The valence and conduction bands of Cu2BaSnSe3S are separated by 1.55 eV.

Take the band gap of YBa2Cu3O6 to be about 1.7 eV.

$E_g$(Sr3Sc2Cu2S2O5) = 3.14 eV.

Cesium tin chloride (CsSnCl3) possesses a band gap of 2.8 eV.